Measured properties

Task: give the experimental result for PbMoO4 (tetragonal, 298 K).
Answer: elastic constant C16 -14 GPa

Task: give the experimental result for CaMg(SiO3)2 (monoclinic, monoclinic, unique axis along z).
Answer: elastic constant C16 -19 GPa